Values from experiment

Na2B4O7(H2O)10 (monoclinic, least principal value) | measured | refractive index 1.447